composition & method & heat of fusion [kJ/mol] \\
\hline
As2Se3 (P21/c, monoclinic) & experiment & 40.8 \\
Sn (I41/amd, β-Sn (white)) & experiment & 7.0194 \\
TlI & experiment & 14.7 \\
Hg (solid) & experiment & 2.307 \\
Ga & experiment & 5.59 \\
HI & experiment & 2.83 \\
Mg & experiment & 9.21 \\
Al & experiment & 10.9 \\
Li & experiment & 3.024 \\
Cd & experiment & 6.29 \\
FeS (γ, at 1468 K) & experiment & 32.34 \\
Fe3C & experiment & 51.463 \\
Ba(OH)2 (α) & experiment & 16.74 \\
Na2CO3 & experiment & 30.57 \\
Na2CO3 & experiment & 29.64 \\
Na4SiO4 & experiment & 57.7 \\